{"formula": "Na2SO3 (298 K)", "source": "measured", "cohesive energy [kJ/mol]": 2360}
{"formula": "Na (atomisation energy of the solid)", "source": "measured", "cohesive energy [kJ/mol]": 109}
{"formula": "K (sublimation enthalpy to monatomic gas at 298 K, 298 K)", "source": "measured", "cohesive energy [kJ/mol]": 89}
{"formula": "Be (sublimation enthalpy at 298 K, 298 K)", "source": "measured", "cohesive energy [kJ/mol]": 324}
{"formula": "Tl (enthalpy of sublimation at 25 C, 298 K)", "source": "measured", "cohesive energy [kJ/mol]": 181}
{"formula": "Cu (standard enthalpy of atomisation from the element's standard state, not 0 K energy)", "source": "measured", "cohesive energy [kJ/mol]": 338}
{"formula": "Ba (enthalpy of atomization at 298 K, 298 K)", "source": "measured", "cohesive energy [kJ/mol]": 180}
{"formula": "Sr (molar sublimation enthalpy)", "source": "measured", "cohesive energy [kJ/mol]": 177}
{"formula": "La (enthalpy of atomization at 298 K, 298 K)", "source": "measured", "cohesive energy [kJ/mol]": 431}
{"formula": "Rb (atomisation enthalpy at 298 K, 298 K)", "source": "measured", "cohesive energy [kJ/mol]": 86}
{"formula": "Be (standard enthalpy of atomisation, not 0 K energy)", "source": "measured", "cohesive energy [kJ/mol]": 324}
{"formula": "Ne (solid, atomization enthalpy at 0 K, 0 K)", "source": "measured", "cohesive energy [kJ/mol]": 1.9}
{"formula": "Ti (standard enthalpy of atomization)", "source": "measured", "cohesive energy [kJ/mol]": 469}
{"formula": "Ar (solid, 0 K)", "source": "measured", "cohesive energy [kJ/mol]": 7.7}
{"formula": "Be (enthalpy of atomisation)", "source": "measured", "cohesive energy [kJ/mol]": 324}
{"formula": "Ru (standard atomisation enthalpy)", "source": "measured", "cohesive energy [kJ/mol]": 640}